Experimental results

SiC (6H, approximate) | measured | breakdown field 3 MV/cm
BN (P63/mmc, film, hexagonal, polycrystalline CVD film, 15-19 nm thick) | measured | breakdown field 2 MV/cm